Reported measurements

composition	heat capacity (experimental) [J/(mol K)]
C (graphite, mean over 32-212 F, 273 to 373 K)	10.1
(NH4)2SO4 (298 K)	187.49
Sr2SiO4 (Pnma, orthorhombic, 298 K)	143.3
MgO (298 K)	37.2
SiO2 (mean over 32-212 F, 273 to 373 K)	48
Sn (mean over 0-100 C, 273 to 373 K)	27.8
Cu (approximate, building-grade material)	24.1
FeS2 (pyrite, mean over range, 288 to 371 K)	68.4
C (P63/mmc, graphite, pseudo-crystal pyrolytic graphite, 298 K)	8.53
SrSO4	100
SiC (β, 293 K)	28.6
Al (Fm-3m, fcc, 298 K)	24.3
Mn (293 K)	25.8
Ni (mean over 15-100 C, 288 to 373 K)	26.79
Tb (293 K)	29.2
MgAl2O4 (Fd-3m, ceramic, spinel, 293 K)	125